Reported measurements

By experiment, one obtains for KI (mean over a range from 273 K) a volume thermal expansion coefficient of 125 10⁻⁶/K.
Measurements on SiO2 (quartz) yield a volume thermal expansion coefficient of 40 10⁻⁶/K.